[measured] TiN (film, LPCVD at 670 °C, optimized annealing, residual Cl impurity, approximate): resistivity = 85 μΩ cm